Mg2Si
Band gap: 0.78 eV

MgSiO3
Band gap: 8.8 eV